Laboratory data

composition & method & band gap [eV] \\
\hline
ZnSe (F-43m, zincblende, low-temperature data where available) & experiment & 2.82 \\
GaP (F-43m, sphalerite, indirect, 300 K) & experiment & 2.26 \\
AlSb (298 K) & experiment & 1.61 \\
SbSBr (Pnma, SbSI type) & experiment & 2.22 \\
HgI2 (red, inferred from onset of continuous interband absorption, E parallel to c, optical absorption, 4.2 K) & experiment & 2.37 \\
ZnRh2O4 (Fd-3m, normal spinel, approximate; ligand-field gap) & experiment & 2.1 \\
Cu2I2Se6 & experiment & 1.95 \\
Cu2O (series limit, low temperature, exciton absorption series) & experiment & 2.17 \\
ZnS (F-43m, zincblende, direct, 0 K) & experiment & 3.84 \\
ZnTe (zincblende) & experiment & 2.27 \\
Al2O3 (bulk) & experiment & 8.8 \\
PbTe (Fm-3m, rock salt, 300 K) & experiment & 0.31 \\
CuInSe2 (300 K) & experiment & 1.02 \\
PbSe (Fm-3m, NaCl type, direct, 77 K) & experiment & 0.17 \\
CuInSe2 (film, direct, depends on grain size, absorption, 300 K) & experiment & 1.0 \\
Ga0.35In0.65As0.78P0.22 (film, epitaxial layer on InP, 298 K) & experiment & 0.86 \\
BN (P63/mmc, hexagonal, indirect, approximate) & experiment & 6.0 \\
SiC (P63mc, 6H, indirect, approximate, E perpendicular to c, optical absorption) & experiment & 3.0 \\
Al0.476In0.524As (direct, lattice matched to InP, 1.5 K) & experiment & 1.51 \\
Sn2SbS2I3 (orthorhombic) & experiment & 1.65 \\
ZrS2 & experiment & 1.7 \\
CsSnIBr2 (direct) & experiment & 1.65 \\
CdTe (298 K) & experiment & 1.45 \\
ZnS (300 K) & experiment & 3.6 \\